KCl (at 197 nm, sylvite, 291 K) | experimental | refractive index 1.7311
ZnCO3 (at 589 nm, smithsonite, least principal value) | experimental | refractive index 1.62
Fe2(TeO3)2SO4(H2O)3 (at 589 nm, poughite, middle principal value) | experimental | refractive index 1.985
NH4Cl (at 589 nm, salammoniac) | experimental | refractive index 1.639
CuI (marshite) | experimental | refractive index 2.34
Mg2CO3(OH)2(H2O)3 (at 589 nm, artinite, middle principal value) | experimental | refractive index 1.534
LiTaO3 (at 632.8 nm, 3m, congruent Li/Ta=0.946, in the basal plane) | experimental | refractive index 2.176
TiO2 (Pbca, at 671 nm, brookite, greatest principal value) | experimental | refractive index 2.6444
AlAs (F-43m, zincblende, about 540-590 nm where possible) | experimental | refractive index 3.3
MnSO4(H2O)4 (at 589 nm, least principal value) | experimental | refractive index 1.511
CsH2AsO4 (at 1064 nm, in the basal plane, 293 K) | experimental | refractive index 1.55
ZnGa2O4 (Fd-3m, at 600 nm, spinel) | experimental | refractive index 1.948